Values from experiment

Q: What linear thermal expansion coefficient has been measured for Gd1.86Ca0.14Ti2O7 (ceramic, pyrochlore, oxygen-deficient, O7-delta, 400 to 1300 K)?
A: 10.4 10⁻⁶/K.

Q: What linear thermal expansion coefficient has been measured for CaF2 (300 K)?
A: 18.85 10⁻⁶/K.

Task: give the experimental result for Pu (α, monoclinic, along principal axis 1, 10 deg from a in the a-c plane, 294 to 377 K).
Answer: linear thermal expansion coefficient 64 10⁻⁶/K

Q: What linear thermal expansion coefficient has been measured for C (P63/mmc, graphite, along c, 300 K)?
A: 25 10⁻⁶/K.

Task: give the experimental result for Co (293 to 313 K).
Answer: linear thermal expansion coefficient 13.5 10⁻⁶/K

Q: What linear thermal expansion coefficient has been measured for Al2O3 (sapphire, approximate value, liquid-helium temperature, along c, 4.2 K)?
A: 5e-05 10⁻⁶/K.

Task: give the experimental result for BeO (approximate design value).
Answer: linear thermal expansion coefficient 8.4 10⁻⁶/K

Task: give the experimental result for Au (electroformed pure gold).
Answer: linear thermal expansion coefficient 15.2 10⁻⁶/K